Laboratory data

Researchers measured Na0.5Bi0.5WO4 (scheelite) and found that its band gap is 3.5 eV.
Researchers measured SrBi2Ta2O9 (film) and found that its band gap is 4.2 eV.
Researchers measured (NH4)2Ga2Ge2Se8 (monoclinic) and found that its band gap is 1.83 eV.
When Si (amorphous, film, hydrogenated, plasma-deposited from SiH4) is measured, the band gap is 1.85 eV.